Measurements on YFeO3 (orthoferrite, at 299 GHz, along c, 300 K) yield a static permittivity of 25.4. By experiment, one obtains for Ta2O5 (film, anodic oxide in electrolytic capacitor) a static permittivity of 26. By experiment, one obtains for Li0.25Na0.25Nd0.5TiO3 (ceramic, at microwave (GHz) frequency) a static permittivity of 130. Measurements on Li3AlB2O6 (ceramic, at 16.8 GHz, sintered at 650 C) yield a static permittivity of 4.2.